## Ca4.18Co0.82Nb2TiO12 (ceramic, at microwave frequencies)
Experimental results
static permittivity: 37

## Co4Nb2O9 (ceramic, ordered corundum-type, at microwave frequencies)
Experimental results
static permittivity: 16

## Ba0.2Sr0.8La4Ti4O15 (ceramic, at microwave frequency)
Experimental results
static permittivity: 46

## Al2O3 (ceramic, about 99.5% purity)
Experimental results
static permittivity: 9.9

## K3Li2Nb5O15 (film, single-crystal sputtered film)
Experimental results
static permittivity: 140

## Al2O3 (ceramic, at 1 kHz, 99.5% alumina)
Experimental results
static permittivity: 9.8

## CaS (film, RF sputtered film)
Experimental results
static permittivity: 10

## Ba2NdNbO6 (ceramic, at 6.8 GHz)
Experimental results
static permittivity: 42

## Si3N4 (amorphous, film, rf-sputtered, highest reported value)
Experimental results
static permittivity: 8.5

## Ag2O (298 K)
Experimental results
static permittivity: 8.8

## SrLaGaO4
Experimental results
static permittivity: 22

## SrCO3 (Pnma, strontianite, at 167 kHz)
Experimental results
static permittivity: 8.8

## BaTiO3 (ceramic, poled, clamped (constant strain), perpendicular to poling direction)
Experimental results
static permittivity: 1260

## ZnCO3 (R-3c, smithsonite, at 10 GHz, along c, 293 K)
Experimental results
static permittivity: 9.4

## CdS (film, effective value for high-frequency thickness-mode transducer, in the basal plane)
Experimental results
static permittivity: 9

## SiC (4H, 300 K)
Experimental results
static permittivity: 9.7